When LiNbO3 (stoichiometric) is measured, the piezoelectric coefficient d33 is 6 pC/N.
Researchers measured BaTiO3 (ceramic, perovskite, poled ceramic, sample II, 298 K) and found that its piezoelectric coefficient d33 is 190 pC/N.
When Bi4Ti2.98Nb0.01Ta0.01O12 (ceramic, 298 K) is measured, the piezoelectric coefficient d33 is 26 pC/N.
When BaTiO3 (ceramic, typical value, poled ceramic) is measured, the piezoelectric coefficient d33 is 190 pC/N.
When Bi0.365Pb0.635Sc0.365Ti0.635O3 (ceramic, poled, two-step sintered, morphotropic phase boundary, 298 K) is measured, the piezoelectric coefficient d33 is 700 pC/N.
When ZnS (α (6mm), 298 K) is measured, the piezoelectric coefficient d33 is 3.2 pC/N.
Researchers measured ((K0.6Na0.4)(Nb0.965Sb0.035)O3)0.95(BaZrO3)0.02(Bi0.5K0.5HfO3)0.03 (ceramic, at rhombohedral-tetragonal phase boundary) and found that its piezoelectric coefficient d33 is 570 pC/N.
When Pb(Mg0.24Nb0.48Ti0.28)O3 (perovskite, [001]-poled, polydomain, 4mm macroscopic symmetry, 298 K) is measured, the piezoelectric coefficient d33 is 1182 pC/N.
When K0.5Na0.5Ta0.37Nb0.63O3 (poled at 1000 V/mm, 298 K) is measured, the piezoelectric coefficient d33 is 21 pC/N.
When Pb(Zn0.1Nb0.2Zr0.329Ti0.371)O3 (ceramic, perovskite, poled, 97% dense, 0.65 um grains, mixed rhombohedral and tetragonal) is measured, the piezoelectric coefficient d33 is 380 pC/N.
Researchers measured BiFeO3 (film, (001)-oriented epitaxial film, approximate) and found that its piezoelectric coefficient d33 is 60 pC/N.
When Bi0.36Pb0.64Sc0.36Ti0.64O3 (ceramic) is measured, the piezoelectric coefficient d33 is 460 pC/N.